Measured properties

By experiment, one obtains for Na26Ce6(SiO3)6(PO4)6(CO3)6(SO3) (R-3, abenakiite-(Ce)) a unit cell of a = 16.018 Å, c = 19.761 Å.

Measurements on ZrCr2 (P63/mmc, C14, unbaked) yield a unit cell of a = 5.107 Å.

Measurements on NH4CoF3 (Pm-3m, cubic perovskite, 298 K) yield a unit cell of a = 4.132 Å.

By experiment, one obtains for NbSi2 (P6222, CrSi2 type (C40)) a unit cell of a = 4.785 Å, c = 6.576 Å.

Measurements on Mn3Zn0.99N (polycrystal, antiperovskite, antiferromagnetic M_NTE phase, cubic subcell, 160 K) yield a unit cell of a = 3.912 Å.

Measurements on Pb6Bi2S9 (heyrovskyite) yield a unit cell of a = 13.719 Å.

Measurements on La9Mg0.5Si6O26 (P63, powder, apatite) yield a unit cell of a = 9.691 Å, c = 7.137 Å.

Measurements on LiCo0.5Ge1.5O4 (spinel) yield a unit cell of a = 8.2 Å.

By experiment, one obtains for NiO (NaCl type, rhombohedrally distorted) a unit cell of a = 4.18 Å.

By experiment, one obtains for Cr2Si2Te6 (hexagonal) a unit cell of c = 20.622 Å.

By experiment, one obtains for La5Si2BO13 (P63/m, apatite) a unit cell of a = 9.559 Å, c = 7.217 Å.

By experiment, one obtains for Fe0.920O (Fm-3m, wüstite, rocksalt type) a unit cell of a = 4.285 Å.